The band gap is 5.8 eV for hafnia and 5.4 eV for zinc orthosilicate (Zn2SiO4).